Reported measurements

compound	magnetic order (experimental)
Rb2Co0.7Mg0.3F4 (I4/mmm, K2NiF4 type)	antiferromagnetic
Fe2O3 (rhombohedral, canted, weak ferromagnetism)	antiferromagnetic